- C (Fd-3m, diamond, cubic, from single-crystal elastic constants, 300 K): bulk modulus (experimental) 442 GPa
- Al (approximate or average value): bulk modulus (experimental) 78 GPa
- SiO2 (P42/mnm, stishovite): bulk modulus (experimental) 305 GPa
- K (cubic, 298 K): bulk modulus (experimental) 3.3 GPa